Some typical values of the band gap are 4.07 eV for NaLa(WO4)2, 9.3 eV for Xe, 1.9 eV for Y2Ti2O5S2, 2.41 eV for CsZnYSe3, 0 eV for LaY and 0 eV for Ir4Si10Y5.